Experimental results

[lab-measured] LiCl (Fm-3m, rock-salt, 298 K): standard entropy = 58.2 J/(mol K)
[lab-measured] UO2 (uraninite, 298 K): standard entropy = 77.03 J/(mol K)
[lab-measured] CoCr2O4 (298 K): standard entropy = 126.8 J/(mol K)
[lab-measured] Th(OH)4 (amorphous): standard entropy = 144 J/(mol K)
[lab-measured] Re (hcp, 298 K): standard entropy = 36.5 J/(mol K)
[lab-measured] Fe3C (α, 298 K): standard entropy = 101.3 J/(mol K)
[lab-measured] Ca4Al2(NO2)2(OH)12(H2O)4 (AFm, 298 K): standard entropy = 799 J/(mol K)
[lab-measured] K (bcc, 298 K): standard entropy = 64.2 J/(mol K)
[lab-measured] AsS (monoclinic, 298 K): standard entropy = 63.4 J/(mol K)
[lab-measured] Ag9TlTe5 (298 K): standard entropy = 800.3 J/(mol K)
[lab-measured] ZrSiO4 (I41/amd, zircon, 298 K): standard entropy = 84.03 J/(mol K)
[lab-measured] CF0.597 ((C2F)n-type graphite fluoride, 298 K): standard entropy = 14.71 J/(mol K)